Measured properties

formula, source, bulk modulus [GPa]
"CaO (Fm-3m, rock salt, isothermal, converted from adiabatic, 298 K)", lab-measured, 111
"YBa2Cu4O8 (powder, Birch equation fit with B'=8)", lab-measured, 112
"SiO2 (stishovite, isothermal)", lab-measured, 306
"Cu (polycrystal, annealed electrolytic copper, 293 K)", lab-measured, 139
"K (Im-3m, bcc)", lab-measured, 3.2
Si, lab-measured, 97
"BeO (P63mc, bromellite (wurtzite), isothermal, K' fixed at 4, 298 K)", lab-measured, 212
NaFe4Sb12 (filled skutterudite), lab-measured, 85
"B2O3 (amorphous, glass)", lab-measured, 14
"Au (fcc, low-temperature limit)", lab-measured, 180
Zr, lab-measured, 90
SrF2 (80 K), lab-measured, 74
"Tm2O3 (Ia-3, cubic C-type, Birch-Murnaghan fit with pressure derivative 4)", lab-measured, 154
AgGaS2 (isothermal), lab-measured, 60
"ZrC (polycrystal, 298 K)", lab-measured, 195
BN (hexagonal), lab-measured, 37